Reported measurements

compound, source, Knoop hardness [kgf/mm²]
"SiC (P63mc, 6H)", experimental, 2917